Laboratory data

## Mn1.62Fe1.38Al2Si3O12 (Ia-3d, garnet, polarised in (001) plane, along [001])
Lab-measured results
transverse speed of sound: 4.723 km/s

## SiO2 (α-quartz, Y-cut plate, pure shear thickness mode, piezoelectrically stiffened, along y)
Lab-measured results
transverse speed of sound: 3.916 km/s